CdSnP2 (I-42d, chalcopyrite, incongruent, peritectic to CdP2 and liquid Sn, approximate) | measured | melting point 570 °C